Values from experiment

MgCl2(H2O)6 (at 589 nm, bischofite) | experimental | refractive index 1.495
Al2O3 (at 76.2 nm) | experimental | refractive index 0.92
K2Zn(SO4)2(H2O)6 (at 434 nm, middle principal value) | experimental | refractive index 1.4929
CaF2 (at 656 nm, 293 K) | experimental | refractive index 1.4325
LiNbO3 (R3c, at 4000 nm, 0.5 wt% MgO added, in the basal plane, 353 K) | experimental | refractive index 2.1193
KH2PO4 (at 355 nm, in the basal plane, 298 K) | experimental | refractive index 1.5311
Cs2Ce(NO3)6 (at 589 nm, least principal value) | experimental | refractive index 1.659
TiO2 (n_infinity, electronic long-wavelength limit, along c) | experimental | refractive index 2.683
KV2AlSi3O10(OH)2 (at 589 nm, roscoelite, mineral, anisotropic) | experimental | refractive index 1.69
Ca3(VO4)2 (at 589 nm, least principal value) | experimental | refractive index 1.8682
Ca3(PO4)2 (at 589 nm, β (whitlockite)) | experimental | refractive index 1.629
Yb2O3 (at 643.8 nm, 298 K) | experimental | refractive index 1.94